formula & method & superconducting temperature [K] \\
\hline
C4KHg (stage-1 graphite intercalation compound) & experiment & 0.73 \\
HgBa2Ca2Cu3O8 (tetragonal, unspecified oxygen excess) & experiment & 133 \\
Mo3Os (Pm-3n, A15) & experiment & 12.7 \\
LaFeAsO0.45F0.55 (high-pressure synthesis) & experiment & 30 \\
Tl2Ba2CaCu2O8 (ceramic, Tl-2212, nominal cations) & experiment & 108 \\
Y2C2Cl2 & experiment & 2.3 \\
Pd7P3 (high-temperature) & experiment & 1 \\
Tl0.6Pb0.2Bi0.2Sr1.8Ba0.2Ca2Cu3O9 (P4/mmm, ceramic, Tl-1223, zero resistance, as-synthesized, approximate) & experiment & 113 \\